The band gap is 2.4 eV for K2Hg3Sn2S8 and 2.7 eV for ZnS2.